Experimental results

| composition | magnetic order, measured |
|---|---|
| Sr2MnO4 (K2NiF4 type) | antiferromagnetic |
| NiO (type II fcc order) | antiferromagnetic |
| FeGaO3 (Pna21, Fe:Ga ratio can vary) | ferrimagnetic |
| Fe (α, bcc) | ferromagnetic |
| Ca2WMnO6 (double perovskite, type II) | antiferromagnetic |
| Nd3Co13B2 | ferromagnetic |
| Dy3Ru4Al12 | antiferromagnetic |
| Mn5Si3 (at low temperatures) | antiferromagnetic |
| Fe2C (epsilon carbide, hcp) | ferromagnetic |
| LiFePO4 (powder) | antiferromagnetic |
| EuB5.97C0.03 | antiferromagnetic |
| CePt (Cmcm, CrB type) | ferromagnetic |
| La0.67Sr0.33MnO3 (perovskite) | ferromagnetic |
| RbMnF3 (cubic) | antiferromagnetic |
| DyNi2B2C (body-centred tetragonal) | antiferromagnetic |
| CrSb | antiferromagnetic |
| Fe3O4 (Fd-3m, spinel, inverse spinel) | ferrimagnetic |
| EuS0.5Se0.5 | ferromagnetic |
| MnPS3 | antiferromagnetic |
| EuPd2 (Fd-3m, C15) | ferromagnetic |
| Fe2F5(H2O)2 | ferrimagnetic |
| UCd11 (cubic) | antiferromagnetic |
| Fe0.8Cu0.2 (bcc, nanocrystalline metastable alloy) | ferromagnetic |
| Ni0.94Cr0.06 (polycrystal) | ferromagnetic |